Values from experiment

According to lab measurements, TiO2 (P42/mnm, at 1529.6 nm, rutile, in the basal plane) has a refractive index of 2.454.
According to lab measurements, GaN (P63mc, wurtzite) has a refractive index of 2.4.
According to lab measurements, KAlSi3O8 (at 589 nm, sanidine, greatest principal value) has a refractive index of 1.527.
In the laboratory, CaAl2Si2O8 (P-1, at 589 nm, anorthite, greatest principal value) shows a refractive index of 1.589.
According to lab measurements, NaH2PO4H2O (Pnma, at 589 nm, orthorhombic, least principal value) has a refractive index of 1.4557.
According to lab measurements, CuFe6(PO4)4(OH)8(H2O)4 (P-1, at 589 nm, chalcosiderite, middle principal value) has a refractive index of 1.84.
In the laboratory, TiO2 (I41/amd, powder, anatase, 98% anatase pigment, direction-averaged) shows a refractive index of 2.55.
According to lab measurements, Be3Al2Si6O18 (at 589 nm, beryl, natural emerald, Cr-bearing, Tanzania, along c) has a refractive index of 1.578.